Experimental results

[measured] C6Li (stage 1, calorimetric): Debye temperature = 710 K
[measured] C (Fd-3m, diamond, from Debye-type fit to thermal expansion): Debye temperature = 1860 K
[measured] LaB6 (elastic, 298 K): Debye temperature = 404 K
[measured] RbCl: Debye temperature = 169 K
[measured] Ga (moderate-temperature value): Debye temperature = 240 K
[measured] Ti (Debye fit near T/theta = 0.3, calorimetric): Debye temperature = 355 K
[measured] TiN (calorimetric): Debye temperature = 740 K
[measured] KBr (cubic): Debye temperature = 174 K
[measured] TiO2 (low-temperature limit, from T^3 law, calorimetric): Debye temperature = 760 K
[measured] As (low-temperature limit where available, calorimetric): Debye temperature = 275 K
[measured] Li2Pt3B (P4332, polycrystal, normal state, fitted above Tc, calorimetric): Debye temperature = 228 K
[measured] Co (calorimetric): Debye temperature = 460 K
[measured] Si (Debye fit to heat capacity where Cv is about half the Dulong-Petit value, calorimetric): Debye temperature = 625 K
[measured] Cu (from elastic constants at ordinary temperatures, elastic): Debye temperature = 341 K
[measured] CeRu4Sn6: Debye temperature = 250 K
[measured] Ta (approximate value): Debye temperature = 230 K
[measured] CsCl (Pm-3m, CsCl structure, elastic, 298 K): Debye temperature = 159 K
[measured] KBr (mean value fitted over temperature range, calorimetric, 79 to 417 K): Debye temperature = 177 K
[measured] CaF2 (Fm-3m, fluorspar, Debye-function fit to heat capacity data, calorimetric): Debye temperature = 474 K
[measured] Te (near 0 K, from T^3 law, calorimetric): Debye temperature = 153 K
[measured] Ar (solid, from low-temperature specific heat, calorimetric): Debye temperature = 92 K
[measured] TlCl: Debye temperature = 126 K
[measured] KI (limit T to 0 K, calorimetric): Debye temperature = 131 K
[measured] H2 (ortho-hydrogen, from heat capacity near T = half theta, calorimetric): Debye temperature = 105 K